- SiC (4H, acceptor, for Al, 300 K): defect level above the valence band (experimental) 183 meV
- GaAs (acceptor, substitutional on Ga site, optically determined, for Mn): defect level above the valence band (experimental) 113 meV
- Ge (acceptor, ground state of split 1s level, for Be-H complex): defect level above the valence band (experimental) 11 meV
- C (diamond, acceptor, 1s ground state, for B): defect level above the valence band (experimental) 360 meV
- GaP (acceptor, Cu3+ (d8), for Cu): defect level above the valence band (experimental) 540 meV
- CdTe (acceptor on Cd site, 1s3/2 ground state, for Na): defect level above the valence band (experimental) 59 meV
- GaN (film, acceptor, activation energy, for Mg): defect level above the valence band (experimental) 160 meV
- InP (acceptor, for Cd): defect level above the valence band (experimental) 56 meV
- Al0.1Ga0.9N (film, acceptor, activation energy in doped epilayer, for Mg): defect level above the valence band (experimental) 238 meV
- Si (acceptor, for B): defect level above the valence band (experimental) 44 meV